Values from experiment

composition, source, formation enthalpy [kcal/mol]
BaO2 (298 K), experimental, -151.9
Pb2SiO4, experimental, -326
MnCO3 (crystalline), experimental, -213.9
SnO, experimental, -70.7
ZnS, experimental, -46
P2S3 (298 K), experimental, -19.2
B2O3 (298 K), experimental, -305.4
TaOCl2, experimental, -188
UOBr2 (298 K), experimental, -240.2
LaF3 (298 K), experimental, -405
Ca(OH)2, experimental, -229.1
CrO3 (291 K), experimental, -139.3
CaWO4 (298 K), experimental, -392.5
CaH2 (298 K), experimental, -45
"ZrC (Fm-3m, NaCl type)", experimental, -48
"UO3 (amorphous, 298 K)", experimental, -288.8
Cu2S (298 K), experimental, -18.5
Nd(BrO3)3(H2O)9 (298 K), experimental, -856.7
"CoS (hexagonal, 298 K)", experimental, -20.2
NaHSO4 (triclinic), experimental, -269.2
"Cr2O3 (crystalline, 291 K)", experimental, -273
"OsO4 (monoclinic, yellow, 298 K)", experimental, -94.1
AlH3 (298 K), experimental, -2.7
WB (298 K), experimental, -17